compound	melting point (measured) [°C]
NaNO3	308
As (metallic)	814